{"formula": "GaN (relaxed)", "source": "lab-measured", "unit cell": "c = 5.18 Å"}
{"formula": "Yb5Sn3S12 (orthorhombic Pm2_1b)", "source": "lab-measured", "unit cell": "a = 3.9 Å, b = 11.46 Å, c = 20.18 Å"}
{"formula": "TbSb (Fm-3m, NaCl type)", "source": "lab-measured", "unit cell": "a = 6.18 Å"}
{"formula": "H0.09WO3 (orthorhombic)", "source": "lab-measured", "unit cell": "a = 7.25 Å, b = 7.5 Å, c = 3.84 Å"}
{"formula": "CdPd3O4 (Pm-3n, NaxPt3O4 type)", "source": "lab-measured", "unit cell": "a = 5.74 Å"}
{"formula": "Ti (α)", "source": "lab-measured", "unit cell": "a = 2.96 Å, c = 4.69 Å"}
{"formula": "GdFe9.5V2.5 (I4/mmm, ThMn12 type)", "source": "lab-measured", "unit cell": "a = 8.52 Å, c = 4.78 Å"}
{"formula": "Ba(ClO3)2(H2O) (monoclinic)", "source": "lab-measured", "unit cell": "a = 8.94 Å, b = 7.84 Å, c = 9.42 Å"}
{"formula": "MgCu0.9Al1.1 (P63/mmc, C36)", "source": "lab-measured", "unit cell": "a = 5.09 Å, c = 16.57 Å"}
{"formula": "CdInS2 (tetragonal (β))", "source": "lab-measured", "unit cell": "a = 11.59 Å, c = 6.52 Å"}
{"formula": "Sr10(VO4)6F2 (P63/m, apatite)", "source": "lab-measured", "unit cell": "c = 7.43 Å"}
{"formula": "UO3 (hexagonal)", "source": "lab-measured", "unit cell": "a = 3.97 Å, c = 4.17 Å"}
{"formula": "GdCo2 (cubic)", "source": "lab-measured", "unit cell": "a = 7.3 Å"}
{"formula": "Mn (P4132, β-Mn, phase stable above 727 °C)", "source": "lab-measured", "unit cell": "a = 6.29 Å"}
{"formula": "Fe1.5B11W7.5 (CrB type)", "source": "lab-measured", "unit cell": "a = 3.15 Å, b = 8.35 Å, c = 3.04 Å"}
{"formula": "Ba2SiS4 (orthorhombic)", "source": "lab-measured", "unit cell": "c = 12.01 Å"}
{"formula": "USnPd (P63/mmc, CaIn2 type)", "source": "lab-measured", "unit cell": "a = 4.61 Å, c = 7.31 Å"}
{"formula": "SrAg2Si2 (I4/mmm, ThCr2Si2 type)", "source": "lab-measured", "unit cell": "a = 4.38 Å, c = 10.48 Å"}
{"formula": "Cu5.976Hg0.972SiSe6 (cubic)", "source": "lab-measured", "unit cell": "a = 10.3 Å"}
{"formula": "AlF3(H2O)3 (P4/nnc, rosenbergite, tetragonal high-temperature form)", "source": "lab-measured", "unit cell": "a = 7.72 Å, c = 7.3 Å"}
{"formula": "Ne (Fm-3m, fcc)", "source": "lab-measured", "unit cell": "a = 4.43 Å"}
{"formula": "K(UO2)2(SO4)(OH)3(H2O) (zippeite, synthetic)", "source": "lab-measured", "unit cell": "a = 8.76 Å, b = 13.99 Å, c = 17.73 Å"}
{"formula": "MoC0.42 (β-Mo2C, hexagonal L3', carbon disordered)", "source": "lab-measured", "unit cell": "a = 3 Å, c = 4.73 Å"}
{"formula": "PbK2P2O7 (high-temperature form, monoclinic)", "source": "lab-measured", "unit cell": "a = 9.99 Å, b = 5.89 Å, c = 6.98 Å"}